Task: give the experimental result for CuSbS2 (chalcostibite, white light, natural mineral, mean value).
Answer: reflectance 40 %

Task: give the experimental result for TiO2 (P42/mnm, at 600 nm, rutile, minimum).
Answer: reflectance 20 %